Measurements on Cr(ClO4)2(H2O)6 yield a Curie-Weiss temperature of 0 K.
Measurements on SmCo2Ge2 yield a Curie-Weiss temperature of -43.8 K.